Reported measurements

Measurements on Ga0.85Al0.15As (direct, Schottky barrier photoresponse, 300 K) yield a band gap of 1.6 eV.
Measurements on BaTiO3 (approximate value) yield a band gap of 3.0 eV.
Measurements on SnS2 (n-type) yield a band gap of 2.2 eV.
Measurements on BaCuSF (P4/nmm, bulk, K-doped, 298 K) yield a band gap of 3.2 eV.
Measurements on Ag2Te (bulk) yield a band gap of 0.06 eV.
By experiment, one obtains for Ba19Cl4Ga6Si12O42S8 (orthorhombic) a band gap of 4.65 eV.
Measurements on AlN (P63mc, wurtzite, 0 K value from Varshni fit, 0 K) yield a band gap of 6.03 eV.
By experiment, one obtains for AgInSe2 (photoemission, 300 K) a band gap of 1.3 eV.